composition	Curie-Weiss temperature (measured) [K]
Mn(F2PS2)2 (90 to 300 K)	-38
NdMnGa (Fd-3m, MgCu2 type)	-11